Laboratory data

Ni0.6Cu0.4Al (Pm-3m, polycrystal, B2 (CsCl type), melt-spun ribbon) | lab-measured | unit cell a = 2.907 Å
ThC0.76 (disordered B1, disordered, at order-disorder transition, approximate, 1020 K) | lab-measured | unit cell a = 5.34 Å
Mg3SiO4F2 (norbergite, 298 K) | lab-measured | unit cell a = 8.727 Å, b = 10.271 Å, c = 4.709 Å
MnSi (cubic) | lab-measured | unit cell a = 4.56 Å
CoSn(SO4)3 (powder, rhombohedral) | lab-measured | unit cell a = 8.231 Å, c = 22.834 Å
Ni2PSn (T5, Ni2PSn type) | lab-measured | unit cell c = 5.087 Å
YH3 (hexagonal) | lab-measured | unit cell a = 3.672 Å, c = 6.659 Å
YFe9.8V2.2 (I4/mmm, ThMn12 type) | lab-measured | unit cell a = 8.497 Å, c = 4.774 Å
Th (Fm-3m, fcc) | lab-measured | unit cell a = 5.04 Å
Tl0.5NbS2 (powder, possible hexagonal cell) | lab-measured | unit cell a = 3.35 Å, c = 16.08 Å
CaAl2(Al2Si2O10)(OH)2 (margarite-2M1) | lab-measured | unit cell a = 5.108 Å, b = 8.844 Å, c = 19.156 Å
Mo9O26 | lab-measured | unit cell a = 16.75 Å, b = 4.03 Å, c = 14.45 Å